Measured properties

composition	linear thermal expansion coefficient (measured) [10⁻⁶/K]
Pu2O3 (Ia-3, α (C), Mn2O3 type body-centred cubic, 298 to 573 K)	9
PbS (cubic)	19
Fe (mean over 0 to 100 °C, 273.15 to 373.15 K)	12
Pd (273 to 573 K)	12